- BiOIO3 (powder, orthorhombic, indirect, Tauc plot, UV-vis diffuse reflectance): optical gap (measured) 3.13 eV
- FeSi2 (Cmce, β, orthorhombic): optical gap (measured) 0.87 eV
- CdS (film, hexagonal, annealed 1 h in air at 350 C, trace CdO, transmittance derivative maximum): optical gap (measured) 2.43 eV
- Cu2S (threshold for photocarrier generation in Cu2S-CdS cells): optical gap (measured) 1.2 eV
- Bi2.55La0.45TiNbO9 (film): optical gap (measured) 3.44 eV
- Sb2S3 (film, stibnite, direct, polycrystalline film, optical transmittance): optical gap (measured) 1.7 eV
- Sb2S2.1Se0.9 (film, direct gap, 175 nm evaporated film): optical gap (measured) 1.67 eV
- Cs0.68Ti1.83O4 (undoped layered titanate, approximate, UV-vis absorption): optical gap (measured) 3.62 eV
- Ga6Sb5Te (transmission, 300 K): optical gap (measured) 0.65 eV
- CeRu2Al10 (c-f hybridization gap, from shoulder or peak in optical conductivity, approximate, polarized optical reflectivity, 10 K): optical gap (measured) 0.04 eV
- Pb0.94Mn0.06Te (n-type, infrared absorption, 298 K): optical gap (measured) 0.35 eV
- Ba2BiInSe5 (Cmc21, powder, diffuse reflectance, 298 K): optical gap (measured) 1.4 eV
- AlN (film, direct, sputtered at 80% nitrogen, Tauc plot, 298 K): optical gap (measured) 5.62 eV
- ZnO (film, on Si and glass, 200-500 C process): optical gap (measured) 3.3 eV
- SnS2 (vapor transport grown): optical gap (measured) 2.28 eV
- Si (amorphous, film, hydrogenated (a-Si:H), nitrogen-doped by air leak, deposited at 370 C, Tauc extrapolation): optical gap (measured) 1.7 eV
- IrS3 (polycrystal, defect pyrite, trigonally distorted, composition approximate (Ir2/3S2)): optical gap (measured) 2.0 eV
- ZnS (P63mc, wurtzite): optical gap (measured) 3.65 eV
- EuTe4 (film, charge-density-wave gap, ~20 nm film on Si, transmittance absorption edge, 298 K): optical gap (measured) 0.23 eV
- Si (amorphous, film, hydrogenated a-Si:H, E04 gap, PECVD without oxygen in feed, spectroscopic ellipsometry): optical gap (measured) 1.7 eV
- TiO2 (I41/amd, film, anatase, direct Tauc plot, deposited at 300 °C on glass, annealed at 500 °C, Tauc plot): optical gap (measured) 3.35 eV
- In2O3 (film, direct allowed, 74.3 nm thick, O2 pressure 5E-5 mbar, annealed at 360 C, Tauc plot): optical gap (measured) 3.6 eV
- WSe2 (indirect, bulk): optical gap (measured) 1.2 eV
- In(OH)3 (powder, cubic, undoped, cube-like nanostructured powder, diffuse reflectance, 298 K): optical gap (measured) 5.12 eV
- La2O3 (approximate value, optical): optical gap (measured) 5.5 eV
- TiO1.89N0.11 (film, porous micro-arc oxidation film, diffuse reflectance): optical gap (measured) 2.6 eV
- ZnO (film, doped with 6 at.% Al (nominal), annealed at 400 C, UV absorption spectra): optical gap (measured) 3.09 eV
- K2SbF2Cl3: optical gap (measured) 4.01 eV
- CuSeO3 (film, solution-processed film on soda-lime glass, UV-Vis Tauc plot): optical gap (measured) 3.75 eV
- Zn0.97Mn0.03O (film, direct gap, optical absorption): optical gap (measured) 3.13 eV
- LiNbO3: optical gap (measured) 3.9 eV
- Ba0.86Sr0.14Ti0.9Zr0.1O3 (ceramic, UV-vis absorption): optical gap (measured) 3.18 eV